By experiment, one obtains for SiO2 (amorphous, fused quartz) a thermal conductivity of 1.6 W/(m K).

By experiment, one obtains for Zn (283 K) a thermal conductivity of 114 W/(m K).

Measurements on Nb2N (293 K) yield a thermal conductivity of 8.4 W/(m K).

By experiment, one obtains for BaO (ceramic, 298 K) a thermal conductivity of 3 W/(m K).